{"formula": "SnO2 (P42/mnm, rutile, maximum, chemical-vapor-transport grown, Hall, 298 K)", "source": "measured", "electron mobility [cm²/(V s)]": 260}
{"formula": "BN (F-43m, 1e+17 carriers per cm³, zincblende, approximate, doping about 1e17 cm-3, 300 K)", "source": "measured", "electron mobility [cm²/(V s)]": 70}
{"formula": "PbTe (300 K)", "source": "measured", "electron mobility [cm²/(V s)]": 1400}
{"formula": "In2O3 (film, 3.8e+20 carriers per cm³, Sn-doped, evaporated film)", "source": "measured", "electron mobility [cm²/(V s)]": 43}
{"formula": "InP (intrinsic, 298 K)", "source": "measured", "electron mobility [cm²/(V s)]": 5000}
{"formula": "Pb0.85Sn0.15Te (2.8e+18 carriers per cm³, n-type, Hall, 4.2 K)", "source": "measured", "electron mobility [cm²/(V s)]": 90000}
{"formula": "ZnO (film, degenerate n-type, Al-doped, sputtered from target with 2.5 wt% Al, polycrystalline c-axis textured, 800 nm thick, Hall)", "source": "measured", "electron mobility [cm²/(V s)]": 24.2}
{"formula": "SiC (α, high purity, 300 K)", "source": "measured", "electron mobility [cm²/(V s)]": 500}
{"formula": "CdS (film, In-doped, cosputtered film, approximate)", "source": "measured", "electron mobility [cm²/(V s)]": 40}
{"formula": "I2 (along b, 293 K)", "source": "measured", "electron mobility [cm²/(V s)]": 0.6}
{"formula": "Ge0.85Si0.15 (pure material, approximate)", "source": "measured", "electron mobility [cm²/(V s)]": 500}
{"formula": "GaN (P63mc, wurtzite)", "source": "measured", "electron mobility [cm²/(V s)]": 1300}
{"formula": "ZnSe (5.6e+16 carriers per cm³, n-type)", "source": "measured", "electron mobility [cm²/(V s)]": 300}
{"formula": "CdTe (V-doped, 300 K)", "source": "measured", "electron mobility [cm²/(V s)]": 1050}
{"formula": "Si (n-type, doped to the 10^17 level)", "source": "measured", "electron mobility [cm²/(V s)]": 700}
{"formula": "Si (low doping, 300 K)", "source": "measured", "electron mobility [cm²/(V s)]": 1350}